- Pb2SiO4 (at 589 nm, least principal value): refractive index (experimental) 2.13
- MnCO3 (R-3c, at 589 nm, rhodochrosite, in the basal plane): refractive index (experimental) 1.817
- ZnS (P63mc, wurtzite, along c): refractive index (experimental) 2.36
- Mg3B7O13Cl (at 589 nm, boracite, orthorhombic (below 265 C), least principal value): refractive index (experimental) 1.6622
- NaBeSi3O7(OH) (Pnma, at 589 nm, epididymite, optically negative sample, greatest principal value): refractive index (experimental) 1.544
- KH2PO4 (at 530 nm, in the basal plane): refractive index (experimental) 1.513
- HfO2 (film, at 632.8 nm): refractive index (experimental) 1.948
- Na3SO4OH (at 589 nm, least principal value): refractive index (experimental) 1.471
- NaH(UO2)2(PO4)2(H2O)7 (at 589 nm, in the basal plane): refractive index (experimental) 1.58
- TlBr0.457I0.543 (at 579.1 nm, 268 K): refractive index (experimental) 2.6326
- BaB2O4 (at 532 nm, in the basal plane): refractive index (experimental) 1.6743
- TiO2 (P42/mnm, at 1014 nm, rutile, in the basal plane): refractive index (experimental) 2.483
- SnO2 (at 580 nm, thin-film databook value): refractive index (experimental) 2.08
- Tl3AsSe3 (at 9917 nm, in the basal plane, 300 K): refractive index (experimental) 3.336
- Al2O3 (at 589 nm, sapphire, synthetic, greatest principal value): refractive index (experimental) 1.77
- Y3Al5O12 (Ia-3d, ceramic, at 590 nm, garnet, Nd-doped, about 1 at.%): refractive index (experimental) 1.808
- ThCa2Si8O20 (at 589 nm, ekanite, in the basal plane): refractive index (experimental) 1.58
- CaCO3 (R-3c, at 394 nm, calcite, in the basal plane, 298 K): refractive index (experimental) 1.6837
- Mg3ClB7O13 (at 589 nm, boracite, single listed index): refractive index (experimental) 1.66
- TiO2 (film, at 450 nm, substrate at 200 C): refractive index (experimental) 2.41
- KAl3Si3O10(OH)2 (at 589 nm, muscovite, middle principal value): refractive index (experimental) 1.599
- FeAsO4(H2O)2 (Pbca, at 589 nm, scorodite, middle principal value): refractive index (experimental) 1.795
- CaSiO3 (at 589 nm, wollastonite, greatest principal value): refractive index (experimental) 1.635
- KSi2AlO6 (at 589 nm, along c): refractive index (experimental) 1.509